Laboratory data

BiS0.4Se0.6I was studied experimentally, and its band gap equals 1.48 eV. As measured, TiO2 (Pbca, brookite, approximate value) is found to have a band gap of 3.2 eV. CdSe (approximate) was studied experimentally, and its band gap equals 1.7 eV. As measured, C (diamond, natural, 300 K) is found to have a band gap of 5.47 eV. As measured, La4InSbSe9 (tetragonal) is found to have a band gap of 1.76 eV. As measured, In0.52Al0.48As (film, band-to-band PL peak energy, epitaxial layer on InP, photoluminescence, 77 K) is found to have a band gap of 1.51 eV. CuGaSe2 (I-42d, polycrystal, chalcopyrite, direct, photoacoustic spectroscopy, 300 K) was studied experimentally, and its band gap equals 1.72 eV. As measured, Bi2FeCrO6 (film, 100 nm thick film) is found to have a band gap of 1.4 eV.